The conduction band of Cd4GeSe6 lies 1.77 eV above its valence band. The band gap in Pb2GeSe4 amounts to 1.42 eV.